Experimental results

formula	longitudinal speed of sound (experimental) [m/s]
Na2CoGeO4 (orthorhombic, along [101])	5790
V (Im-3m, polycrystal, bcc)	6020
Zn4Si2O7(OH)2(H2O) (hemimorphite, near a-c plane; along = direction cosines, along [-0.584,0.006,-0.812], 298 K)	5760
NaCN (Fm-3m, cubic, NaCl type (NaCN I), along [100], 473 K)	4040
Y3Al5O12 (garnet, along [001])	8560
Bi0.96Pb0.04CuSe0.95Te0.05O (polycrystal, sample density 8.35 g/cm3, 300 K)	3650
PbTe	2810
TiS2 (in the basal plane)	5280
PbSe (300 K)	3200
BaSnO3 (flux-grown, 298 K)	6150
AlN (P63mc, wurtzite)	10100
KAlSi3O8 (orthoclase, average over directions)	5700